## GeI2 (P63mc, Cd(OH)Cl type (C27))
Experimental results
unit cell: c = 13.33 Å

## YBa2Cu3O6.05 (powder, tetragonal, 298 K)
Experimental results
unit cell: a = 3.86 Å, c = 11.77 Å